Cu (Fm-3m, fcc) by measurement -> thermal conductivity 395.8 W/(m K)
MgAl2O4 (spinel, 373 K) by measurement -> thermal conductivity 10.5 W/(m K)